{"formula": "Ni0.7Fe2.3O4 (Fd-3m, spinel, 10 K)", "source": "lab-measured", "saturation moment per atom [μB]": 0.396}
{"formula": "Y3Fe5O12 (Ia-3d, garnet, 0 K)", "source": "lab-measured", "saturation moment per atom [μB]": 0.248}
{"formula": "Fe3Ge (P63/mmc, hexagonal D0_19 (ε), 0 K)", "source": "lab-measured", "saturation moment per atom [μB]": 1.65}
{"formula": "Fe0.8Co0.2 (extrapolated to 0 K)", "source": "lab-measured", "saturation moment per atom [μB]": 2.42}
{"formula": "BaFe12O19 (hexagonal)", "source": "lab-measured", "saturation moment per atom [μB]": 0.622}
{"formula": "Ba2Co2Fe12O22 (R-3m, Y-type hexaferrite, 0 K)", "source": "lab-measured", "saturation moment per atom [μB]": 0.258}
{"formula": "Rh2NiSn (Fm-3m, L2_1 Heusler, in 66 kOe field, 4.2 K)", "source": "lab-measured", "saturation moment per atom [μB]": 0.15}
{"formula": "MnCr2S4 (Fd-3m, spinel, canted Yafet-Kittel spin structure)", "source": "lab-measured", "saturation moment per atom [μB]": 0.171}
{"formula": "Sr2Fe0.95V0.05MoO6 (polycrystal, extrapolated to 1/H = 0; partial B-site antisite disorder, 5 K)", "source": "lab-measured", "saturation moment per atom [μB]": 0.313}
{"formula": "Fe (amorphous, film, approximate, layer just under 2.3 nm thick between Y)", "source": "lab-measured", "saturation moment per atom [μB]": 1.2}
{"formula": "CoS2", "source": "lab-measured", "saturation moment per atom [μB]": 0.31}